Experimental results

[measured] Co (Rydberg-Vinet fit, updated ruby pressure scale, 300 K): pressure derivative of the bulk modulus = 4.36